Laboratory data

formula	elastic constant C11 (experimental) [GPa]
ZnTe (F-43m, B3, 295 K)	71.1
Al2O3 (R-3c, α, 900 K)	475.4
SiO2 (β-quartz, 853 K)	116.6
BaSO4 (barite, 298 K)	86.2
GaAs (F-43m, zincblende, recommended value, 300 K)	119
W (cubic, 773 K)	499.14
Gd (hexagonal, 298 K)	66.7
NH4LiSO4 (285.15 K)	41.61
AlN (P63mc, wurtzite)	402.5
CdTe (77 K)	55.7
ZnTe (F-43m, zinc blende)	72.2
MgF2	138